Reported measurements

Measurements on Si (with PtSi) yield a Schottky barrier for holes of 0.23 eV. Measurements on ZnAs2 (monoclinic, with Ca) yield a Schottky barrier for holes of 0.53 eV.